Reported measurements

By experiment, one obtains for ErBa2Cu3O7 (orthorhombic 1-2-3, for Er) an effective paramagnetic moment of 9.3 μB.
By experiment, one obtains for NpAs (for Np) an effective paramagnetic moment of 3 μB.
Measurements on UPt5 (for U) yield an effective paramagnetic moment of 2.7 μB.
By experiment, one obtains for KO2 (per O2- superoxide ion, for O) an effective paramagnetic moment of 2.04 μB.
By experiment, one obtains for NpP (NaCl type, for Np) an effective paramagnetic moment of 2.8 μB.
Measurements on CeNi2Sn2 (for Ce) yield an effective paramagnetic moment of 2.64 μB.
By experiment, one obtains for Cu(NH3)4(NO3)2 (for Cu) an effective paramagnetic moment of 1.82 μB.
Measurements on VF4SeF4 (for V, 293 K) yield an effective paramagnetic moment of 2.32 μB.
By experiment, one obtains for DyCoSn (Pnma, TiNiSi type, for Dy) an effective paramagnetic moment of 10.49 μB.
By experiment, one obtains for TbZn2 (Imma, KHg2 type, for Tb) an effective paramagnetic moment of 9.62 μB.
Measurements on ErAl2 (Fd-3m, C15, for Er) yield an effective paramagnetic moment of 9.5 μB.
By experiment, one obtains for V2O3 (fit above 500 K, with constant term, for V, along c) an effective paramagnetic moment of 2.659 μB.